- Ca3Al2(SiO4)3 (grossular garnet, isotropic average from elastic moduli, 900 K): Poisson's ratio (experimental) 0.24
- SiC (ceramic, sintered and HIPed, Al sintering aid): Poisson's ratio (experimental) 0.16
- Nb4AlC3 (413 MAX phase, in the basal plane): Poisson's ratio (experimental) 0.22
- TiN (polycrystal, 298 K): Poisson's ratio (experimental) 0.19
- KMnF3 (Pm-3m, perovskite, Hill average of single-crystal constants, 298 K): Poisson's ratio (experimental) 0.29
- SiC (film, 1800 K): Poisson's ratio (experimental) 0.16
- ZnO (P63mc, wurtzite, average computed from measured stiffnesses): Poisson's ratio (experimental) 0.35
- TlCdF3 (Pm-3m, cubic perovskite, Hill average of single-crystal elastic constants, 298 K): Poisson's ratio (experimental) 0.33
- Al2O3 (ceramic): Poisson's ratio (experimental) 0.26
- Li4SiO4 (polycrystal, 10% porosity, 293 K): Poisson's ratio (experimental) 0.24